Laboratory data

formula & method & electronic permittivity \\
\hline
In2O3 (film, sputtered on unheated polyester) & experiment & 3.5 \\
AgI (optical dielectric constant) & experiment & 4.9 \\
CsCl (low temperature) & experiment & 2.67 \\
Si (300 K) & experiment & 11.9 \\
ZnSe & experiment & 5.7 \\
ZnO (P63mc, wurtzite) & experiment & 3.73 \\
Pb0.83Sn0.17Te (Fm-3m, 1e+20 carriers per cm³, NaCl type, p-type, Drude fit, 300 K) & experiment & 35.7 \\
InSe (along c) & experiment & 4.9 \\
ZnS (F-43m, zincblende) & experiment & 5.35 \\
GaP0.125As0.875 (87 K) & experiment & 10.231 \\
RbI (squared refractive index extrapolated from visible to infinite wavelength) & experiment & 2.58 \\
GaAs (used at 9-11 um) & experiment & 10.9 \\